Cu8GeS6 (α, orthorhombic, larger cell setting) by measurement -> unit cell a = 9.91 Å, b = 9.91 Å, c = 9.87 Å
U (α, orthorhombic) by measurement -> unit cell a = 2.85 Å, b = 5.87 Å, c = 4.96 Å
Cu2FeGeS4 (tetragonal) by measurement -> unit cell a = 5.33 Å
Yb3Al5O12 (Ia-3d, garnet) by measurement -> unit cell a = 11.93 Å
K2Hg(CN)4 (Fd-3m, spinel) by measurement -> unit cell a = 12.8 Å
Re25Zr21 (R-3c) by measurement -> unit cell a = 25.85 Å, c = 8.77 Å
NbSe2 (4H) by measurement -> unit cell a = 3.44 Å, c = 25.33 Å
KNbO3 (orthorhombic) by measurement -> unit cell a = 5.72 Å, b = 3.97 Å
MnSb (hP4) by measurement -> unit cell a = 4.14 Å
KH2PO4 (orthorhombic, low-temperature phase, below -151.19 C) by measurement -> unit cell a = 10.52 Å, b = 10.44 Å, c = 6.9 Å
Pb2Mn2(Si2O7)O2 (kentrolite) by measurement -> unit cell a = 7.01 Å, b = 11.06 Å, c = 10 Å
LiFe5O8 (P4332, α, inverse spinel, heated in 1 atm O2 at 850 C, trace alpha-Fe2O3) by measurement -> unit cell a = 8.35 Å
La0.6Sr0.4Co0.2Fe0.8O2.85 (Pm-3m, cubic perovskite, reduced at 900 C in H2/Ar and quenched) by measurement -> unit cell a = 3.89 Å
Bi2MoO6 (γ high-temperature, orthorhombic) by measurement -> unit cell a = 15.91 Å, b = 15.8 Å, c = 17.19 Å
Al11CuTi4 (low-temperature tetragonal) by measurement -> unit cell a = 3.9 Å, c = 16.6 Å
LiTa3O8 (H (high-temperature)) by measurement -> unit cell a = 16.7 Å, b = 3.84 Å, c = 8.93 Å
ZrO2 (tetragonal, face-centred pseudo-fluorite cell) by measurement -> unit cell a = 5.07 Å, c = 5.16 Å
Mn4SiO7 (welinite) by measurement -> unit cell a = 8.15 Å, c = 4.79 Å
Ag2Mo6Se6 (M2Mo6X6 type, hexagonal) by measurement -> unit cell a = 8.51 Å
Zr3Rh5 (Pu3Pd5-type) by measurement -> unit cell a = 8.66 Å, b = 6.99 Å, c = 8.62 Å
Cr5B3 (I4/mcm, Cr5B3 type) by measurement -> unit cell a = 5.46 Å
NH4V(SO4)2(H2O)12 (cubic phase I, 285 K) by measurement -> unit cell a = 12.36 Å
Cs4O6 (cubic) by measurement -> unit cell a = 9.86 Å
FeO(OH) (goethite) by measurement -> unit cell a = 4.62 Å, b = 9.95 Å, c = 3.01 Å